Values from experiment

compound	static permittivity (measured)
PbSO4 (anglesite, along a)	28
CaCO3 (calcite, in the basal plane)	8.5